{"formula": "CaCO3 (R-3c, at 340 nm, calcite, in the basal plane)", "source": "measured", "refractive index": 1.701}
{"formula": "MgTiO3 (R-3, at 589 nm, geikielite, in the basal plane)", "source": "measured", "refractive index": 2.31}
{"formula": "CaCO3 (R-3c, at 589 nm, calcite, ordinary ray, in the basal plane)", "source": "measured", "refractive index": 1.658}
{"formula": "Cu3(CO3)2(OH)2 (at 589 nm, azurite, single listed value)", "source": "measured", "refractive index": 1.76}
{"formula": "KGd(WO4)2 (C2/c, at 1067 nm, monoclinic, greatest principal value)", "source": "measured", "refractive index": 2.033}
{"formula": "(NH4)2Mg(CrO4)2(H2O)6 (at 480 nm, monoclinic, least principal value)", "source": "measured", "refractive index": 1.6571}
{"formula": "TiO2 (P42/mnm, at 708 nm, rutile, in the basal plane, 298 K)", "source": "measured", "refractive index": 2.5495}
{"formula": "LiF (film, coating material)", "source": "measured", "refractive index": 1.36}
{"formula": "Al (at 193 nm)", "source": "measured", "refractive index": 0.113}
{"formula": "Sr0.75Ba0.25Nb2O6 (at 633 nm, tungsten bronze, in the basal plane)", "source": "measured", "refractive index": 2.3117}
{"formula": "Fe5(OH)2(PO4)4(H2O)2 (at 589 nm, least principal value)", "source": "measured", "refractive index": 1.775}
{"formula": "Ca1.024Mg0.626Fe0.330Mn0.022(CO3)2 (at 589 nm, ankerite, in the basal plane)", "source": "measured", "refractive index": 1.71}
{"formula": "AgBr (infrared)", "source": "measured", "refractive index": 2.2}
{"formula": "Ca3Cr2(SiO4)3 (Ia-3d, at 589 nm, uvarovite garnet, natural mineral)", "source": "measured", "refractive index": 1.87}
{"formula": "RbIn(SO4)2(H2O)3 (at 589 nm, least principal value)", "source": "measured", "refractive index": 1.534}
{"formula": "Gd2O3 (film, at 550 nm, wavelength approximate)", "source": "measured", "refractive index": 1.8}
{"formula": "ZnSe (polycrystal, at 600 nm, CVD)", "source": "measured", "refractive index": 2.61}
{"formula": "Mg (at 435.8 nm, in vacuum)", "source": "measured", "refractive index": 0.52}
{"formula": "LiF (at 8000 nm)", "source": "measured", "refractive index": 1.21}
{"formula": "CaZrAl9O15(BO3) (at 589 nm, painite, along c)", "source": "measured", "refractive index": 1.788}
{"formula": "KH2PO4 (at 450 nm, in the basal plane)", "source": "measured", "refractive index": 1.5188}
{"formula": "CuCl (at 488 nm)", "source": "measured", "refractive index": 2.019}
{"formula": "SiO2 (at 768.2 nm, quartz, along c, 293 K)", "source": "measured", "refractive index": 1.5479}
{"formula": "Cs2Ni(SO4)2(H2O)6 (at 656 nm, middle principal value)", "source": "measured", "refractive index": 1.5104}
{"formula": "Na3AlF6 (film)", "source": "measured", "refractive index": 1.33}
{"formula": "NaI (extrapolated to infinite wavelength)", "source": "measured", "refractive index": 1.73}
{"formula": "Mg5(BO3)Cl2(OH)5(H2O)4 (at 589 nm, shabynite, middle principal value)", "source": "measured", "refractive index": 1.571}
{"formula": "CdS (at 633 nm, hexagonal 6mm, in the basal plane)", "source": "measured", "refractive index": 2.44}
{"formula": "(UO2)3(AsO4)2(H2O)12 (at 589 nm, troegerite)", "source": "measured", "refractive index": 1.612}
{"formula": "K2MgF4 (at 589 nm, tetragonal, along c)", "source": "measured", "refractive index": 1.377}
{"formula": "Mg (at 546.1 nm)", "source": "measured", "refractive index": 0.57}
{"formula": "Ni (film, at 1580 nm, evaporated)", "source": "measured", "refractive index": 2.89}